Experimental results

[experimental] Ti0.97Co0.03O2 (I41/amd, film, anatase, vacuum annealed, oxygen deficient, on sapphire): saturation moment per atom = 0.0036 μB
[experimental] Ni0.5Zn0.5Fe2O4: saturation moment per atom = 0.743 μB
[experimental] Y2Fe14B (average per Fe atom, 4.2 K): saturation moment per atom = 1.81 μB
[experimental] Fe2F5(H2O)2 (spontaneous moment, low temperature): saturation moment per atom = 0.0923 μB
[experimental] NiCr2O4: saturation moment per atom = 0.014 μB
[experimental] NdCo12B6 (R-3m, SrNi12B6 type, 4.2 K): saturation moment per atom = 0.463 μB
[experimental] Cu0.5Fe0.5Cr2S1.5Se2.5 (Fd-3m, polycrystal, spinel, 0 K): saturation moment per atom = 0.41 μB
[experimental] Tm (observed saturation moment): saturation moment per atom = 7.12 μB
[experimental] Co2MnGe (L21, spontaneous magnetisation at 4.2 or 5 K): saturation moment per atom = 1.28 μB
[experimental] FeAlO3 (Pna21, powder, orthorhombic, approximate, spontaneous magnetization per Fe): saturation moment per atom = 0.08 μB
[experimental] Li0.5FeGa1.5O4 (spinel, quenched): saturation moment per atom = 0.209 μB
[experimental] Fe (total moment, spin plus orbital): saturation moment per atom = 2.21 μB
[experimental] Fe75P15C10 (amorphous): saturation moment per atom = 1.58 μB
[experimental] LuFe4B (P6/mmm, CeCo4B type, 4.2 K): saturation moment per atom = 0.87 μB
[experimental] NiFe2O4 (Fd-3m, spinel, 0 K): saturation moment per atom = 0.329 μB
[experimental] Fe2O3 (γ, 0 K): saturation moment per atom = 0.46 μB